| composition | work function [eV], measured |
|---|---|
| Ni (approximate value, surface cleanliness uncertain) | 4.9 |
| Fe ((110) face, clean surface) | 5 |
| Ag (film, evaporated in ultra-high vacuum) | 4.41 |
| Ca12Al14O33 (electride, electron-doped by reduction) | 2.1 |
| U (film, deposited on W(113)) | 3.67 |
| Ir | 5.27 |
| Si (Fd-3m, A4) | 4.31 |
| W ((111) face, Nichols data set) | 4.39 |
| W (bcc) | 4.55 |
| SrB6 | 2.67 |
| Nb ((112) face, bcc) | 4.47 |
| Re | 4.94 |
| TiO2 (P42/mnm, film, rutile, undoped, chemical bath film annealed at 500 C, surface not cleaned in vacuum) | 4.02 |
| Co | 4.55 |
| Ag ((111) face) | 4.42 |
| W ((100) face) | 4.56 |